When NdFeNi4 is measured, the Curie temperature is 276 K. When FePd (Fm-3m, disordered fcc) is measured, the Curie temperature is 703 K. Researchers measured SrRuO3 and found that its Curie temperature is 164 K. Researchers measured Mn3In (I-43m, gamma-brass (D8_2) type) and found that its Curie temperature is 583 K. Researchers measured Tl2Mn2O7 (pyrochlore, approximate) and found that its Curie temperature is 150 K. Researchers measured GdZn (approximate) and found that its Curie temperature is 280 K. Researchers measured La0.67Ca0.275Sr0.055MnO3 (perovskite) and found that its Curie temperature is 285 K. When EuOs4Sb12 (filled skutterudite) is measured, the Curie temperature is 9 K. Researchers measured YbFeNi4 (cubic) and found that its Curie temperature is 135 K. Researchers measured Mn2VAl and found that its Curie temperature is 760 K. When Co0.6Zn0.4Fe2O4 (inverse spinel, ferrimagnetic ordering, printed as Néel temperature) is measured, the Curie temperature is 513 K. Researchers measured LuFe10Cr2 (I4/mmm, ThMn12 type) and found that its Curie temperature is 450 K. Researchers measured VOSO4 (α, approximate) and found that its Curie temperature is 4.2 K. When Y2Fe17 (hexagonal) is measured, the Curie temperature is 310 K. Researchers measured KFe(Fe(CN)6) (soluble Prussian blue) and found that its Curie temperature is 5.5 K. Researchers measured La0.7Ba0.3MnO3 (R-3c, polycrystal, rhombohedral) and found that its Curie temperature is 340 K.